Laboratory data

composition, source, Schottky barrier for electrons [eV]
"SiC (P63mc, (0001) face, 4H, n-type, as-deposited, ideality 1.15, with Ti, 293 K)", experimental, 0.8
"InP (n-type, unoxidized surface, with Au)", experimental, 0.49
"GaN (n-type, Ni/Au contact, annealed at 700 C, interface reacted, with Ni)", experimental, 0.911
"Si ((111) face, n-type, polycrystalline NiSi2, with NiSi2)", experimental, 0.66
"In0.1Ga0.9N (film, 6e+17 carriers per cm³, n-type, contact annealed at 300 C, with Ir)", experimental, 0.85
"Si ((111) face, n-type, 7x7 surface, Pb adlayer deposited at room temperature, with Pb, 298 K)", experimental, 0.87
"SiC (P63mc, 4H, n-type, before anneal, with WN)", experimental, 0.91
"Al0.48In0.52As (2.4e+16 carriers per cm³, n-type, with Au)", experimental, 0.73
"Si (n-type, cleaved surface, with Au)", experimental, 0.81
"Si (n-type, approximate, with PtSi)", experimental, 0.89
"InP ((110) face, n-type, clean UHV-cleaved surface, with Sn)", experimental, 0.35
"SiC (P63mc, (0001) face, 6H, n-type, Si face, no surface treatment, unannealed, ideality factor 1.45, with Ti)", experimental, 0.9